[experimental] PrOs4As12 (Im-3, filled skutterudite): Néel temperature = 2.3 K
[experimental] CsNiBr3 (upper of two transitions): Néel temperature = 14 K
[experimental] CoCl2 (hexagonal layer): Néel temperature = 25 K
[experimental] ZnCr2Se4 (Fd-3m, spinel, transition to simple spiral structure): Néel temperature = 21 K
[experimental] NdInAg2 (Fm-3m, L21 Heusler): Néel temperature = 2 K
[experimental] HgBa2Ca4Cu5O12 (optimally doped by oxygen annealing, inner CuO2 layers): Néel temperature = 60 K
[experimental] LaCrO3 (Pnma, orthorhombic, G-type): Néel temperature = 290 K
[experimental] TbCrO3 (orthorhombic perovskite): Néel temperature = 158 K
[experimental] K2NiF4: Néel temperature = 97 K
[experimental] FeF3 (rhombohedral): Néel temperature = 360 K
[experimental] MnAs0.95P0.05: Néel temperature = 240 K
[experimental] RuSr2EuCu2O8 (Ru sublattice, canted antiferromagnet with weak ferromagnetism): Néel temperature = 133 K
[experimental] FeF2: Néel temperature = 80 K
[experimental] MnBr2(H2O)4 (monoclinic): Néel temperature = 2.1 K
[experimental] CeMg (Pm-3m, CsCl type, first-order transition): Néel temperature = 20 K
[experimental] FeCl2 (zero field, approximate): Néel temperature = 24 K
[experimental] CeRu2Si2 (I4/mmm, ThCr2Si2 type, tiny ordered moment, seen by muSR): Néel temperature = 1.5 K
[experimental] Pt2MnGa (L21): Néel temperature = 75 K
[experimental] NiO (fcc Ni lattice): Néel temperature = 525 K
[experimental] BiCr0.6Ga0.4O3 (R3c, powder, canted antiferromagnet): Néel temperature = 55 K
[experimental] Tb85Y15: Néel temperature = 204 K
[experimental] Bi9Ti3Fe5O27 (weakly ferromagnetic below): Néel temperature = 403 K
[experimental] GdS (Fm-3m): Néel temperature = 50 K
[experimental] BaFe2As2: Néel temperature = 149 K
[experimental] Sr2MgOsO6: Néel temperature = 110 K
[experimental] Mn30Pd70: Néel temperature = 235 K
[experimental] AgFe3(SO4)2(OH)6 (jarosite): Néel temperature = 60 K
[experimental] TbAu2In (Fm-3m, L2_1 (Heusler)): Néel temperature = 8.2 K
[experimental] Cr (bcc, incommensurate spin-density wave, weakly first-order transition): Néel temperature = 311 K
[experimental] BiCoO3 (perovskite): Néel temperature = 470 K
[experimental] MnBr2: Néel temperature = 2.2 K
[experimental] Ca3Mn2Ge3O12: Néel temperature = 13 K